[measured] Tb (helical antiferromagnet to ferromagnet): Curie temperature = 219 K
[measured] Dy (hexagonal, helimagnetic to ferromagnetic transition): Curie temperature = 85 K
[measured] Ba2MnReO6 (B-site ordered perovskite): Curie temperature = 105 K
[measured] Pr3Tl: Curie temperature = 11 K
[measured] Li0.5Fe0.5Rh2O4: Curie temperature = 130 K
[measured] Fe80P13C7 (amorphous): Curie temperature = 588 K
[measured] Gd0.73Dy0.27: Curie temperature = 266 K
[measured] CoPt (partially ordered by annealing): Curie temperature = 780 K